Experimental results

[lab-measured] KCl (NaCl type): linear thermal expansion coefficient = 36 10⁻⁶/K
[lab-measured] CaCO3 (R-3c, calcite, along c, 298 K): linear thermal expansion coefficient = 23.8 10⁻⁶/K
[lab-measured] Si3N4 (whisker, typical value): linear thermal expansion coefficient = 3.8 10⁻⁶/K
[lab-measured] GdVO4 (I41/amd, zircon, along c, 298 to 1273 K): linear thermal expansion coefficient = 10.8 10⁻⁶/K